Task: give the experimental result for Gd3Ga5O12 (garnet, Nd-doped).
Answer: unit cell a = 12.376 Å

Task: give the experimental result for (Mg0.53Ni0.47)2(Ge0.47Si0.53)O4 (Fd-3m, spinel).
Answer: unit cell a = 8.165 Å

Q: What unit cell has been measured for NH4I (cP2)?
A: a = 4.37 Å.

Task: give the experimental result for Dy4S3(Si2O7) (tetragonal).
Answer: unit cell a = 11.698 Å

Task: give the experimental result for Ga (A11 type).
Answer: unit cell a = 4.52 Å, b = 4.51 Å, c = 7.64 Å

Q: What unit cell has been measured for NiMgSb (F-43m, C1_b)?
A: a = 6.045 Å.

Task: give the experimental result for NiAl3 (orthorhombic).
Answer: unit cell a = 6.611 Å, b = 7.367 Å, c = 4.812 Å

Q: What unit cell has been measured for (NH4)Mn(PO4)(H2O) (niahite)?
A: a = 5.68 Å, b = 8.78 Å, c = 4.88 Å.